Values from experiment

composition	thermal conductivity (experimental) [W/(m K)]
BN (monolayer, hexagonal, suspended single layer, in the basal plane, 298 K)	751
Ti (373 K)	15
CoCrFeNi	15
Ti (polycrystal, >99% pure, annealed, 298 K)	17
AlN	270
Nb (1400 K)	71
Ni (673 K)	65
Sb2Te3 (film, out-of-plane, magnetron sputtered film, 298 K)	1
AlN (300 K)	285
Ge30P16Te8 (type-I clathrate, p-type, 298 K)	0.9
FeSi2 (Cmce, polycrystal, β, Al-doped, p-type, 298 K)	6
Si (298 K)	144
Ti (99.0% purity, 1089 K)	22
Y2O3 (ceramic, colourless, 99% pure, oxidising atmosphere, 0.5-4% porosity, 293 K)	12
Yb (polycrystal, resistivity ratio 4.9, 80 K)	10
AlN (ceramic, hot-pressed, no additive, oxygen impurity in lattice, approximate)	70
ZrO2	3.5
KY(WO4)2 (undoped host)	3.3
Y3Al5O12 (300 K)	13
Pb (rounded guide value)	35
Cu (98.35 K)	473
Al2O3 (ceramic, 873 K)	9.2
AlN (ceramic)	250
Al2O3 (abrasive)	34
Al2O3 (R-3c, corundum, 1500 K)	4
Ce (solid at melting point, 1060 K)	21
Er (polycrystal, 1000 K)	16
Ag0.85Cd0.15 (293 K)	109
Al6Si2O13 (mullite, 373 K)	6.1
ZrO2 (film, 1373 K)	2.3
ZrO2 (373 K)	1.9
ThO2 (ceramic, corrected to zero porosity, 1273 K)	3